Values from experiment

composition	density (experimental) [g/cm³]
PbZnSiO4 (larsenite, natural mineral, specific gravity)	5.9
Ta2Os3 (approximate)	19.7
FeO (Fm-3m, NaCl type)	5.7
PbCl2 (prefused, 273 K)	5.899
PdAl2Cl8 (P21/c, X-ray density from cell)	2.36
K (293 K)	0.8591
Y3Al5O12 (Ce-doped)	4.55
Y1.5Pr1.5Si1.75Se7 (hexagonal, calculated from X-ray cell)	5.4957